Researchers measured CsSCN and found that its melting point is 479 K.
When Re is measured, the melting point is 3450 K.